## SiO
Experimental results
density: 2.24 g/cm³

## YbB4 (tetragonal)
Experimental results
density: 7.31 g/cm³

## Mn3(AsO3)2 (armangite)
Experimental results
density: 4.23 g/cm³

## Na0.95Ca0.05Al1.05Si2.95O8 (albite, from specific gravity)
Experimental results
density: 2.61 g/cm³